Laboratory data

Task: give the experimental result for Li4.25Ti4.75Fe0.25O12 (powder, spinel, relative to alpha-Fe, Fe(III) tetrahedral site, for Fe, 298 K).
Answer: isomer shift 0.22 mm/s

Q: What isomer shift has been measured for SnI2 (relative to α-Sn, for Sn)?
A: 2 mm/s.

Task: give the experimental result for SnF4(BrF3) (relative to β-Sn, for Sn).
Answer: isomer shift -3 mm/s

Q: What isomer shift has been measured for K2SnBr6 (relative to BaSnO3 source, for Sn, 80 K)?
A: 0.75 mm/s.

Q: What isomer shift has been measured for SrFeO2.9 (tetragonally distorted perovskite, relative to source in Cu at room temperature; second of two Fe sites, for Fe, 4 K)?
A: 0.08 mm/s.

Task: give the experimental result for Al2O3 (corundum, Fe3+ dopant in Al2O3, relative to Fe foil, for Fe).
Answer: isomer shift 0.4 mm/s

Task: give the experimental result for KIO4 (relative to I in ZnTe, 127I, for I, 4.2 K).
Answer: isomer shift 0.7 mm/s

Q: What isomer shift has been measured for EuTiO3 (151Eu, Eu2+, against Eu2O3, for Eu, 298 K)?
A: -13.5 mm/s.

Task: give the experimental result for NpMo6Se8 (237Np, against NpAl2, for Np, 4.2 K).
Answer: isomer shift 28 mm/s

Q: What isomer shift has been measured for Fe3.15Ni17.85Sn2B6 (polycrystal, τ, site II, relative to 57Co(Rh), for Fe, 300 K)?
A: 0.06 mm/s.

Task: give the experimental result for FeO (relative to sodium nitroprusside (SNP), for Fe).
Answer: isomer shift 1.18 mm/s

Q: What isomer shift has been measured for SnO (tetragonal, crystalline; relative to CaSnO3 at room temperature, for Sn, 300 K)?
A: 2.65 mm/s.